Measurements on Cu (73 K) yield a Young's modulus of 117 GPa.
By experiment, one obtains for SiC (ceramic, sintered, typical commercial, 3.1 g/cm3, 1673 K) a Young's modulus of 372 GPa.